NH4AlF4 (H0_8 type) | experimental | unit cell a = 3.6 Å, c = 6.36 Å
W5Si3 (P63/mcm, Mn5Si3 type, carbon-stabilised) | experimental | unit cell a = 7.19 Å
Sr10(PO4)5.5(BO4)0.5(BO2) (trigonal) | experimental | unit cell a = 9.8 Å, c = 7.31 Å
MnFe4 (P63/mmc, A3, not an equilibrium phase) | experimental | unit cell a = 2.53 Å, c = 4.08 Å
Tb2(SO4)3(H2O)8 (monoclinic) | experimental | unit cell a = 13.5 Å, b = 6.75 Å, c = 18.28 Å
Fe3C | experimental | unit cell a = 4.51 Å, b = 5.08 Å
La0.75Y0.25Sc3(BO3)4 (R32, huntite type) | experimental | unit cell a = 9.8 Å, c = 7.98 Å
Zr6Cl12 (R-3, powder, Zr6I12 type) | experimental | unit cell a = 12.97 Å, c = 8.78 Å
Hg3S2Cl2 (I213, α, cubic) | experimental | unit cell a = 8.95 Å
VN (fcc) | experimental | unit cell a = 4.14 Å
Cu0.82Ge0.18 (P63/mmc, ξ, Mg type) | experimental | unit cell a = 2.61 Å, c = 4.23 Å
KPb2(CO3)2F (P63/mmc) | experimental | unit cell a = 5.3 Å, c = 13.93 Å
CaAl2Si2O8 (anorthite) | experimental | unit cell a = 8.18 Å, b = 12.88 Å, c = 14.17 Å
MnSeO4 (α, NiSO4 type) | experimental | unit cell a = 5.48 Å
ErOsB2 (orthorhombic LuRuB2 type) | experimental | unit cell a = 5.83 Å, b = 5.27 Å, c = 6.34 Å
PbTm0.5Nb0.5O3 (ceramic, perovskite, pseudo-monoclinic, pseudo-monoclinic perovskite subcell, 298 K) | experimental | unit cell a = 4.18 Å, b = 4.12 Å, c = 4.18 Å
CeFeGe3 (I4mm, BaNiSn3 type) | experimental | unit cell a = 4.33 Å
Ga2O3 (κ) | experimental | unit cell a = 5.05 Å, b = 8.69 Å, c = 9.27 Å
CoP (oP8) | experimental | unit cell a = 5.6 Å
(Lu0.707Y0.293)2SiO5 (Ce-doped, 298 K) | experimental | unit cell a = 14.27 Å, b = 6.65 Å, c = 10.28 Å
Rb2.16Ti4(OH)1.84O2.16(SiO4)3(H2O)6 (P-43m, pharmacosiderite type, Rb-exchanged ivanyukite) | experimental | unit cell a = 7.81 Å
Bi4Ti1.67Fe1.33O11.15 (layered perovskite, 298 K) | experimental | unit cell a = 5.43 Å, b = 5.49 Å, c = 41.21 Å
MoS2Eu0.89(NH3)0.9 | experimental | unit cell a = 3.2 Å
Ag0.93Cu1.07S (cubic, form I, 469 K) | experimental | unit cell a = 5.96 Å